Q: What birefringence has been measured for BaTiSi3O9 (P-6c2, benitoite, natural gem)?
A: 0.047.

Task: give the experimental result for Mg3Si4O10(OH)2 (talc, average value for the natural mineral).
Answer: birefringence 0.05

Q: What birefringence has been measured for Fe2O3 (at 589 nm, haematite)?
A: 0.28.

Task: give the experimental result for LiAlSi2O6 (spodumene (monoclinic)).
Answer: birefringence 0.02

Task: give the experimental result for CdS (cadmium yellow pigment).
Answer: birefringence 0.023

Task: give the experimental result for CaMgSiO4 (monticellite, may contain up to 10% forsterite in solid solution).
Answer: birefringence 0.011

Q: What birefringence has been measured for Cu3(CO3)2(OH)2 (P21/c, azurite, natural mineral)?
A: 0.11.

Q: What birefringence has been measured for CaSiO3 (at 589 nm, wollastonite)?
A: 0.014.

Q: What birefringence has been measured for CaSiO3 (at 589 nm, pseudowollastonite (α, high-temperature))?
A: 0.044.

Q: What birefringence has been measured for CaTiSiO5 (at 589 nm, titanite)?
A: 0.11.

Q: What birefringence has been measured for Ca(OH)2 (portlandite, optically negative)?
A: 0.029.

Task: give the experimental result for YO(OH) (at 589 nm).
Answer: birefringence 0.01

Task: give the experimental result for Ag3SbS3 (at 589 nm, pyrargyrite).
Answer: birefringence 0.203

Task: give the experimental result for MnSiO3 (at 589 nm, rhodonite).
Answer: birefringence 0.011

Task: give the experimental result for BaTiO3 (at 546 nm, 298 K).
Answer: birefringence 0.056

Task: give the experimental result for CaSO4(H2O)2 (at 589 nm, gypsum, massive alabaster variety).
Answer: birefringence 0.01

Q: What birefringence has been measured for SiC (at 589 nm)?
A: 0.043.

Q: What birefringence has been measured for Ca2Mg5Si8O22(OH)2 (at 589 nm, tremolite, mean birefringence)?
A: 0.027.

Q: What birefringence has been measured for NaMg3Al6Si6O18(BO3)3(OH)4 (at 589 nm, dravite, brown natural gem tourmaline)?
A: 0.018.

Task: give the experimental result for KAlSi3O8 (orthoclase, representative value for natural mineral).
Answer: birefringence 0.007

Q: What birefringence has been measured for Be3Al2Si6O18 (beryl, hydrothermal synthetic emerald, Cr-doped)?
A: 0.005.

Task: give the experimental result for BPO4 (at 589 nm).
Answer: birefringence 0.0056

Q: What birefringence has been measured for NaNO3 (at 589 nm, nitratine)?
A: 0.251.

Q: What birefringence has been measured for LiAlSiO4 (at 589 nm, eucryptite)?
A: 0.014.

Q: What birefringence has been measured for Ca3MgSi2O8 (merwinite)?
A: 0.016.

Q: What birefringence has been measured for Al2SiO4F2 (topaz, natural, some OH for F)?
A: 0.01.

Q: What birefringence has been measured for CdGeAs2 (I-42d, chalcopyrite, approximate, ne - no positive)?
A: 0.09.

Q: What birefringence has been measured for TiO2 (at 589 nm, brookite, natural mineral, gamma minus alpha)?
A: 0.117.

Task: give the experimental result for CaFeSi2O6 (at 589 nm, hedenbergite).
Answer: birefringence 0.027

Task: give the experimental result for CaTiSiO5 (at 589 nm, sphene).
Answer: birefringence 0.142

Task: give the experimental result for SiO2 (at 589 nm, coesite).
Answer: birefringence 0.005

Q: What birefringence has been measured for NaAl3(PO4)2(OH)4(H2O)2 (at 589 nm, wardite)?
A: 0.009.